Laboratory data

| compound | pressure derivative of the bulk modulus, measured |
|---|---|
| Ag (adiabatic, 298 K) | 6.18 |
| Ti0.76Al0.24 (P63/mmc, α2) | 2.6 |
| Ge (adiabatic, 298 K) | 4.55 |
| Be3Al2Si6O18 (P6/mcc, beryl, adiabatic modulus) | 3.9 |
| MgSiO3 (Pnma, bridgmanite) | 3.8 |
| Mg0.88Fe0.12SiO3 (powder, perovskite) | 3.9 |
| SrTe (Fm-3m, B1) | 5 |
| CsI | 5.9 |
| RbI (Pm-3m, B2, high-pressure phase, equation-of-state fit extrapolated to zero pressure) | 4.6 |
| ZnO (P63mc, zincite) | 4.8 |
| Fe3O4 (Fd-3m, magnetite) | 5.5 |
| Ti (α) | 3.9 |
| LiI | 4.32 |
| NbO2 (tetragonal, isothermal, Hill average from single-crystal constants, 296 K) | 4.93 |
| Mg2SiO4 (polycrystal, wadsleyite (β), hydrous, 0.73 wt% H2O; adiabatic; third-order finite strain fit) | 4.84 |
| NiO (Fm-3m, bunsenite, 298 K) | 4.1 |
| MgAl2O4 | 4.3 |
| Mg0.75Fe0.25Al2O4 (Fd-3m, spinel) | 4.92 |
| RbI (Pm-3m, CsCl structure, high-pressure phase, equation-of-state fit extrapolated to zero pressure) | 5.93 |
| Fe3O4 (Fd-3m, magnetite, inverse spinel, isothermal) | 5.2 |
| MgSiO3 (perovskite, from high-pressure experiments) | 3.9 |
| Na3As (α) | 1 |
| ZnCl2 (low-pressure phase) | 8 |
| Cu2O (powder, cuprite, isothermal) | 5.7 |